Reported measurements

Ar (fcc) by measurement -> Debye temperature 92 K
Bi (from specific heat near T = half the Debye temperature, calorimetric) by measurement -> Debye temperature 120 K
Au (at T about half the Debye temperature, calorimetric) by measurement -> Debye temperature 185 K
In (extrapolated to infinite temperature) by measurement -> Debye temperature 109 K
Pr (approximate value) by measurement -> Debye temperature 141 K
Cu (mostly from low-temperature calorimetry) by measurement -> Debye temperature 343 K
W (Grüneisen-Bloch, from a third of the characteristic temperature up to it, resistivity) by measurement -> Debye temperature 333 K
Nb (effective value at T near half the Debye temperature, calorimetric) by measurement -> Debye temperature 265 K
BeO (P63mc, wurtzite, Hill average of single-crystal constants, elastic, 298 K) by measurement -> Debye temperature 1280 K
FeS2 (from heat capacity at T near half theta, calorimetric) by measurement -> Debye temperature 630 K
Pu (P21/m, α, approximate value) by measurement -> Debye temperature 200 K
BeO (P63mc, wurtzite, Hill average of single-crystal constants, elastic, 298 K) by measurement -> Debye temperature 1260 K
Bi (from specific heat at half the Dulong-Petit value, calorimetric) by measurement -> Debye temperature 120 K
Pd (Debye curve fitted where Cm = half of 3R, calorimetric) by measurement -> Debye temperature 275 K
Ge by measurement -> Debye temperature 390 K
Co2Nb (Fd-3m, MgCu2 type, extrapolated to 0 K, calorimetric) by measurement -> Debye temperature 495 K